Values from experiment

Task: give the experimental result for CaSe.
Answer: pressure derivative of the bulk modulus 4.2

Q: What pressure derivative of the bulk modulus has been measured for NiO (bunsenite, isothermal)?
A: 4.1.

Task: give the experimental result for GeTe.
Answer: pressure derivative of the bulk modulus 3.7

Task: give the experimental result for TiO2 (I41/amd, anatase).
Answer: pressure derivative of the bulk modulus 4.5

Q: What pressure derivative of the bulk modulus has been measured for Ag?
A: 6.12.

Q: What pressure derivative of the bulk modulus has been measured for Fe (P63/mmc, ϵ (hcp), high-pressure phase, extrapolated to zero pressure, centroid of several studies, 300 K)?
A: 4.8.

Task: give the experimental result for NaCl (800 K).
Answer: pressure derivative of the bulk modulus 6.14

Q: What pressure derivative of the bulk modulus has been measured for InP (Fm-3m, NaCl, high-pressure phase, extrapolated to zero pressure)?
A: 1.6.

Q: What pressure derivative of the bulk modulus has been measured for AlSb (6-coordinate, high-pressure phase)?
A: 3.3.

Q: What pressure derivative of the bulk modulus has been measured for Cu (79 K)?
A: 5.28.

Q: What pressure derivative of the bulk modulus has been measured for NaCl (298 K)?
A: 3.9.

Task: give the experimental result for NaNO3 (298 K).
Answer: pressure derivative of the bulk modulus 6.6

Q: What pressure derivative of the bulk modulus has been measured for MgO (polycrystal)?
A: 3.91.

Task: give the experimental result for Ag (298 K).
Answer: pressure derivative of the bulk modulus 5.1

Task: give the experimental result for SiC (F-43m, 3C).
Answer: pressure derivative of the bulk modulus 4

Q: What pressure derivative of the bulk modulus has been measured for Mg1.84Fe0.16SiO4 (Fd-3m, ringwoodite)?
A: 4.1.

Q: What pressure derivative of the bulk modulus has been measured for Cs2S?
A: 16.

Task: give the experimental result for Bi (isothermal, 298 K).
Answer: pressure derivative of the bulk modulus 4.09

Q: What pressure derivative of the bulk modulus has been measured for Fe3C (ferromagnetic, Vinet fit)?
A: 6.7.

Task: give the experimental result for Cs.
Answer: pressure derivative of the bulk modulus 3.5

Task: give the experimental result for Fe3O4 (Fd-3m, magnetite).
Answer: pressure derivative of the bulk modulus 5.1

Q: What pressure derivative of the bulk modulus has been measured for Na (isothermal, 298 K)?
A: 3.71.

Task: give the experimental result for Mg1.82Fe0.18SiO4 (ringwoodite, isothermal, KT0 fixed at 187 GPa, Shim Au pressure scale).
Answer: pressure derivative of the bulk modulus 4

Q: What pressure derivative of the bulk modulus has been measured for NaBr (Fm-3m, NaCl structure)?
A: 5.44.

Task: give the experimental result for Rb (isothermal).
Answer: pressure derivative of the bulk modulus 4.15

Q: What pressure derivative of the bulk modulus has been measured for CaMgSi2O6 (C2/c, diopside, 300 K)?
A: 4.5.

Q: What pressure derivative of the bulk modulus has been measured for K2Hg(CN)4?
A: -6.32.

Task: give the experimental result for C60 (sc, orientationally ordered, 236 K).
Answer: pressure derivative of the bulk modulus 13.1

Q: What pressure derivative of the bulk modulus has been measured for Te (isothermal)?
A: 8.404.

Task: give the experimental result for RbF (NaCl structure, from pressure derivatives of single-crystal elastic constants).
Answer: pressure derivative of the bulk modulus 5.57

Q: What pressure derivative of the bulk modulus has been measured for KCl (Fm-3m, NaCl structure, isothermal, dB_T/dP, 298 K)?
A: 5.46.

Q: What pressure derivative of the bulk modulus has been measured for RbI (8-coordinate, high-pressure phase)?
A: 4.8.